Values from experiment

As measured, GaN (P63mc, wurtzite) is found to have a unit cell of a = 3.19 Å.

LiBr (Fm-3m, NaCl structure, 299 K) was studied experimentally, and its unit cell equals a = 5.5 Å.